Laboratory data

formula, source, elastic constant C14 [GPa]
"SiO2 (alpha quartz, sign depends on axis convention)", experimental, -17.91
"SiO2 (quartz, 298 K)", experimental, 18.25
"GaPO4 (low-temperature form, point group 32, IEEE 176-1987 sign convention, 298 K)", experimental, 3.91
"MgCO3 (R-3c, magnesite)", experimental, -19
SiO2 (quartz), experimental, -17.8
"CaCO3 (R-3c, calcite, 298 K)", experimental, -20.85
"SiO2 (quartz, adiabatic)", experimental, 16.8